Al2O3 (amorphous, film, 500 nm thick deposited film) by measurement -> nanoindentation hardness 7 GPa